Reported measurements

PbTe (direct gap) by measurement -> temperature slope of the gap 0.45 meV/K
CuCl (slope of longitudinal Z3 exciton energy, four wave mixing, 20 to 105 K) by measurement -> temperature slope of the gap 0.29 meV/K
CdI2 (hexagonal) by measurement -> temperature slope of the gap -1.2 meV/K
BiI3 by measurement -> temperature slope of the gap -0.35 meV/K
CdO (shift of absorption edge at absorption coefficient 1e4 cm-1, optical absorption, 103 to 373 K) by measurement -> temperature slope of the gap -0.6 meV/K
ZnTe by measurement -> temperature slope of the gap -0.5 meV/K
GaP (from fit to gap versus temperature, 300 K) by measurement -> temperature slope of the gap -0.4 meV/K
CdSiP2 (I-42d, chalcopyrite, direct gap, not the pseudodirect gap, refractive index) by measurement -> temperature slope of the gap -0.35 meV/K
Pt0.97S2 (P-3m1, trigonal, indirect optical gap) by measurement -> temperature slope of the gap -0.37 meV/K
V2O5 (Pmmn, orthorhombic, optical edge, E perpendicular to c, in the basal plane) by measurement -> temperature slope of the gap -0.73 meV/K
TlSe by measurement -> temperature slope of the gap -0.39 meV/K
CuGaS2 (I-42d, A transition, below 110 K, modulated phase-shift-difference) by measurement -> temperature slope of the gap -0.15 meV/K